Values from experiment

Ag (fcc, calorimetric, 298 K) | experimental | Debye temperature 221 K
Be (hexagonal) | experimental | Debye temperature 1031 K
Mo0.7Re0.3 (bcc) | experimental | Debye temperature 395 K
CaF2 (Fm-3m, fluorite type, from elastic data, elastic) | experimental | Debye temperature 538 K
AlSb (F-43m, sphalerite) | experimental | Debye temperature 350 K
Al68.7Pd21.7Mn9.6 (icosahedral quasicrystal, elastic) | experimental | Debye temperature 480 K
As | experimental | Debye temperature 282 K
P (red, 298 K) | experimental | Debye temperature 800 K
Zn (from data between one third of the Debye temperature and the Debye temperature, resistivity) | experimental | Debye temperature 175 K
Cd (fit to heat capacity over a wide temperature range, pre-1926 data, calorimetric) | experimental | Debye temperature 168 K
Sr8Ga16Ge30 (clathrate, calorimetric) | experimental | Debye temperature 300 K
PtSb2 (approximate, calorimetric, 300 K) | experimental | Debye temperature 325 K